Reported measurements

Researchers measured PrOs2 and found that its magnetic order is ferromagnetic.
Researchers measured GdSb (Type II) and found that its magnetic order is antiferromagnetic.
Researchers measured Ni0.8Zn0.2Fe2O4 (Fd-3m, spinel) and found that its magnetic order is ferrimagnetic.
When Mn3Rh (Pm-3m, L1_2 (Cu3Au type), ordered) is measured, the magnetic order is antiferromagnetic.
Researchers measured Mn3GaN (antiperovskite, Gamma5g spin structure) and found that its magnetic order is antiferromagnetic.
Researchers measured EuO (stated for slightly oxygen-deficient EuO) and found that its magnetic order is ferromagnetic.
When Gd4Bi3 (I-43d, anti-Th3P4 type) is measured, the magnetic order is ferromagnetic.
When Cr2O3 (conventional coarse-grained material) is measured, the magnetic order is antiferromagnetic.